[lab-measured] CoPt (ordered f.c. tetragonal, c/a < 1): magnetic order = ferromagnetic
[lab-measured] Sc2FeIr5B2: magnetic order = antiferromagnetic